{"formula": "Eu2ErFe4.3Ga0.7O12 (garnet)", "source": "measured", "saturation magnetisation [T]": 0.025}
{"formula": "BaFe12O19 (P63/mmc, magnetoplumbite type, 0 K)", "source": "measured", "saturation magnetisation [T]": 0.67}
{"formula": "SrCo2Fe16O27 (W-type hexaferrite, 300 K)", "source": "measured", "saturation magnetisation [T]": 0.5}
{"formula": "Y3Fe5O12 (Ia-3d, garnet)", "source": "measured", "saturation magnetisation [T]": 0.18}
{"formula": "Ni (low temperature, T to 0 K)", "source": "measured", "saturation magnetisation [T]": 0.64}
{"formula": "Fe (industrial pure iron, below 0.04 wt% C)", "source": "measured", "saturation magnetisation [T]": 2.1}
{"formula": "Fe (film, 3.9 nm film on InAs(100))", "source": "measured", "saturation magnetisation [T]": 1.5}
{"formula": "SrFe12O19 (M-type hexagonal ferrite, 293 K)", "source": "measured", "saturation magnetisation [T]": 0.47}
{"formula": "BaGa0.4Fe11.6O19 (ceramic, M-type hexaferrite, sintered at 920 C with 3 wt% Bi2O3, about 4-7% porosity, fields to 15 kOe, 298 K)", "source": "measured", "saturation magnetisation [T]": 0.32}
{"formula": "Ni50.3Mn28.5Ga21.2 (14M martensite)", "source": "measured", "saturation magnetisation [T]": 0.57}
{"formula": "Y3Fe5O12 (Ia-3d, film, garnet, 19.7 nm thick, sputtered at 30 mTorr Ar, annealed)", "source": "measured", "saturation magnetisation [T]": 0.18}
{"formula": "HoFeO3 (orthorhombically distorted perovskite)", "source": "measured", "saturation magnetisation [T]": 0.0091}